Experimental results

[measured] CdTe (F-43m, zincblende, along [001], heavy holes): hole mass = 0.51 m_e
[measured] Ga0.5In0.5Sb (polycrystal, 1.3e+20 carriers per cm³, p-type, 300 K): hole mass = 0.37 m_e
[measured] GaAs (density-of-states, heavy and light bands, split-off band excluded): hole mass = 0.53 m_e
[measured] InP (heavy holes, 298 K): hole mass = 0.55 m_e
[measured] PbTe (3e+18 carriers per cm³, p-type, optical free-carrier effective mass, 298 K): hole mass = 0.1 m_e
[measured] SiC (P63mc, 6H, longitudinal): hole mass = 1.85 m_e
[measured] InAs (F-43m, zincblende, heavy holes): hole mass = 0.57 m_e
[measured] GaAs (density-of-states): hole mass = 0.48 m_e
[measured] GaAs (single effective value): hole mass = 0.47 m_e
[measured] GaP (light holes): hole mass = 0.17 m_e
[measured] PbS (Fm-3m, rock-salt, 300 K): hole mass = 0.09 m_e
[measured] HgTe (heavy hole, along [001]): hole mass = 0.3 m_e
[measured] InSb (along [111], 20 K): hole mass = 0.44 m_e
[measured] In0.53Ga0.47As (heavy holes): hole mass = 0.45 m_e
[measured] Ge (cyclotron mass, p-type, 1e14 acceptors/cm3, light holes, 4 K): hole mass = 0.04 m_e
[measured] SiC (6H, in the basal plane): hole mass = 0.66 m_e
[measured] CdS (P63mc, wurtzite, uppermost valence band, approximate, along c): hole mass = 5 m_e
[measured] GaAs (density-of-states, 300 K): hole mass = 0.56 m_e
[measured] InAs (F-43m, zincblende, band edge, heavy holes): hole mass = 0.41 m_e
[measured] Cu2Te (hexagonal): hole mass = 0.8 m_e
[measured] PtSb2 (Pa-3, pyrite, density-of-states mass, single ellipsoid, assuming acoustic-phonon scattering, 77 K): hole mass = 0.41 m_e
[measured] GaP (4 K): hole mass = 0.6 m_e
[measured] GaP (F-43m, zincblende, 300 K): hole mass = 0.5 m_e
[measured] Ge (approximate scalar mass, light holes): hole mass = 0.04 m_e